Experimental results

Os (in the basal plane, 523 K) | lab-measured | linear thermal expansion coefficient 4.6 10⁻⁶/K
CaSO4(H2O)2 (gypsum, along third axis of thermal ellipsoid, 313 K) | lab-measured | linear thermal expansion coefficient 29.33 10⁻⁶/K